Measured properties

- RbBr (measured at about half the Debye temperature): Debye temperature (experimental) 130 K
- TaC (per gram-atom basis, average or preferred value, calorimetric): Debye temperature (experimental) 616 K
- LaNi (Cmcm, CrB type, from Bloch-Grüneisen fit to resistivity, resistivity): Debye temperature (experimental) 166 K
- Zn (Debye fit where cv is half the Dulong-Petit value, calorimetric): Debye temperature (experimental) 234 K
- Lu (calorimetric, 0 K): Debye temperature (experimental) 183.2 K
- Te (approximate value): Debye temperature (experimental) 180 K
- Co (very uncertain, magnetic specific heat hard to separate, calorimetric): Debye temperature (experimental) 385 K
- LiF: Debye temperature (experimental) 620 K
- KCl (Fm-3m, NaCl structure, from elastic constants, zero pressure, elastic): Debye temperature (experimental) 224 K
- Nb0.2Re0.2Zr0.2Hf0.2Ti0.2 (Im-3m, bcc): Debye temperature (experimental) 256.6 K
- Pr (at T about half the Debye temperature, calorimetric): Debye temperature (experimental) 120 K
- Mg2SiO4 (spinel, Debye fit to Cp, 350-700 K, calorimetric): Debye temperature (experimental) 1019 K